Values from experiment

## LaMnPO (P4/nmm, ZrCuSiAs type, checkerboard type)
Experimental results
magnetic order: antiferromagnetic

## FeCl2 (metamagnet)
Experimental results
magnetic order: antiferromagnetic